Q: What formation enthalpy has been measured for VO (cubic, 298 K)?
A: -431.8 kJ/mol.

Q: What formation enthalpy has been measured for UO2(NO3)2(H2O)6 (298 K)?
A: -3200 kJ/mol.

Q: What formation enthalpy has been measured for KBr (298 K)?
A: -392.17 kJ/mol.

Q: What formation enthalpy has been measured for Y2S3 (298 K)?
A: -1180 kJ/mol.

Task: give the experimental result for MgCl2.
Answer: formation enthalpy -631.2 kJ/mol

Task: give the experimental result for FeS2 (pyrite, 298 K).
Answer: formation enthalpy -178.2 kJ/mol

Q: What formation enthalpy has been measured for H3PO4?
A: -1278 kJ/mol.

Task: give the experimental result for K2SO4 (orthorhombic, 298 K).
Answer: formation enthalpy -1438.5 kJ/mol

Task: give the experimental result for BaI2(NH3)8.
Answer: formation enthalpy -1364 kJ/mol

Task: give the experimental result for Na2HPO4(H2O)12 (298.15 K).
Answer: formation enthalpy -5297.8 kJ/mol

Q: What formation enthalpy has been measured for Ti3O5 (298 K)?
A: -2500 kJ/mol.

Q: What formation enthalpy has been measured for K2PtCl6 (Fm-3m, 298.15 K)?
A: -1259 kJ/mol.

Q: What formation enthalpy has been measured for HfO2 (298 K)?
A: -1137 kJ/mol.

Task: give the experimental result for RbH (298 K).
Answer: formation enthalpy -54.4 kJ/mol

Q: What formation enthalpy has been measured for FeS2 (298 K)?
A: -177.5 kJ/mol.

Task: give the experimental result for Al2O3 (298 K).
Answer: formation enthalpy -1630 kJ/mol